[experimental] CuCl (cubic (-43m), constant strain): static permittivity = 8.3
[experimental] TlSbS2 (300 K): static permittivity = 11.891
[experimental] HfO2 (average value for high-k gate dielectric): static permittivity = 25
[experimental] Ba(Zn0.3Nb0.6Zr0.1)O3 (ceramic, at 10 GHz): static permittivity = 38